Experimental results

Measurements on SrB6 (Pm-3m, CaB6 type) yield a unit cell of a = 4.19 Å.

By experiment, one obtains for FeAl2(PO4)2(OH)3(H2O)7 (sigloite) a unit cell of a = 5.19 Å.

Measurements on Mn (cubic complex) yield a unit cell of a = 8.912 Å.

By experiment, one obtains for AgMo6S8 (R-3, rhombohedral, hexagonal axes) a unit cell of a = 9.32 Å, c = 10.83 Å.

Measurements on Ho5B2C6 (P4, La5B2C6 type, nominal composition) yield a unit cell of c = 11.561 Å.

By experiment, one obtains for Ga6K20Sb12.66 (P63/m) a unit cell of a = 17.8 Å, c = 5.438 Å.

By experiment, one obtains for ZrRhSn (P-62m, Fe2P type) a unit cell of a = 7.338 Å, c = 3.61 Å.

Measurements on SnTe (300 K) yield a unit cell of a = 6.303 Å.